[experimental] MnF2 (at 632.8 nm, in the basal plane): refractive index = 1.476
[experimental] CaSO4 (at 486 nm, anhydrite, greatest principal value): refractive index = 1.6187
[experimental] KI (at 656 nm, 298 K): refractive index = 1.6581
[experimental] CdTe (F-43m, at 600 nm, zincblende): refractive index = 3
[experimental] KH2PO4 (typical value, along c): refractive index = 1.467
[experimental] MgAl2O4 (at 589 nm, spinel, depends strongly on impurities): refractive index = 1.727
[experimental] Bi0.9Lu1.85Y0.25Fe4GaO12 (film, at 630 nm, as-deposited garnet-precursor film on glass): refractive index = 2.21
[experimental] K2Ca2(SO4)3 (at 589 nm, calcium langbeinite, least principal value): refractive index = 1.522
[experimental] Gd2(MoO4)3 (at 632.8 nm, along c): refractive index = 1.8915
[experimental] Ge (Fd-3m, diamond, near the band gap energy, 298 K): refractive index = 4
[experimental] LiYF4 (greatest principal value): refractive index = 1.472
[experimental] K2Zn(SO4)2(H2O)6 (at 431 nm, middle principal value): refractive index = 1.4937
[experimental] CaFe3Si2O8(OH) (Pnma, at 589 nm, ilvaite, least principal value): refractive index = 1.727
[experimental] Ca6Si6O17(OH)2 (P2/c, at 589 nm, xonotlite, greatest principal value): refractive index = 1.594
[experimental] C (Fd-3m, at 2500 nm, diamond): refractive index = 2.3786
[experimental] LiNbO3 (at 1550 nm, in the basal plane): refractive index = 2.2111
[experimental] (UO3)6(SO3)(H2O)16 (at 589 nm, uranopilite, least principal value): refractive index = 1.621
[experimental] K0.421Na0.523Ca0.056Al1.056Si2.944O8 (at 589 nm, anorthoclase, least principal value): refractive index = 1.5264
[experimental] As2S3 (at 671 nm, orpiment, lithium line, least principal value): refractive index = 2.4
[experimental] ZrSiO4 (at 590 nm, zircon): refractive index = 1.96
[experimental] Au (at 550 nm, fcc): refractive index = 0.331
[experimental] BaB2O4 (at 404.66 nm, in the basal plane): refractive index = 1.6927
[experimental] HgBr2 (at 589 nm, middle principal value): refractive index = 1.922
[experimental] SiO2 (amorphous, film, optical coating): refractive index = 1.46
[experimental] PbS (at 79.48 nm): refractive index = 0.651
[experimental] (CdSO4)3(H2O)8 (at 589 nm, monoclinic, single value given for biaxial crystal): refractive index = 1.565
[experimental] (Pt(NH3)4)(Pt(NO2)2Br2) (isomer with NO2 trans to NO2, greatest principal value): refractive index = 1.776
[experimental] Y4GeO8: refractive index = 1.887
[experimental] Y2O3 (film, visible): refractive index = 1.7
[experimental] RbMnCl3 (P63/mmc, at 605 nm, hexagonal, along c): refractive index = 1.7036
[experimental] K2PbCu4O2(SO4)4 (P21/c, at 589 nm, eleomelanite, natural crystal with minor Ca, least principal value): refractive index = 1.646
[experimental] AlOCl(H2O)5 (at 589 nm, cadwaladerite, single listed index): refractive index = 1.513